Laboratory data

Ag (at 10600 nm, 298 K) by measurement -> extinction coefficient 76.1
W (at 633 nm) by measurement -> extinction coefficient 2.92
ThO2 (film, at 546 nm, 71.3 nm film, graded-index model with dispersion formula) by measurement -> extinction coefficient 0.003
LiF (at 10000 nm) by measurement -> extinction coefficient 0.0081
Cu2ZnSnS4 (at 619.9 nm, 300 K) by measurement -> extinction coefficient 0.313
Au (at 800 nm) by measurement -> extinction coefficient 4.9
Ni (at 200 nm, 298 K) by measurement -> extinction coefficient 1.6768
Ta (at 579 nm) by measurement -> extinction coefficient 2.31
Au (at 193 nm) by measurement -> extinction coefficient 1.156
Cu (film, at 7000 nm) by measurement -> extinction coefficient 40.7
TaSi2 (P6222, at 400 nm, C40, in the basal plane) by measurement -> extinction coefficient 2.664
Si (at 633 nm, 300 K) by measurement -> extinction coefficient 0.018